How wide is the energy gap in mercuric sulfide (HgS)? It's about 2.0 eV.

Consider CsHgYSe3, which has an energy gap of 2.54 eV.

The energy gap in K2HgSnSe4 amounts to about 2.01 eV.

BaHgGeSe4 is a semiconductor. Its energy gap is 2.49 eV.